| Compound | Eg (eV) |
|---|---|
| Ga2Sn2S5 | 2.14 |
| Sn2SbSe2I3 | 1.22 |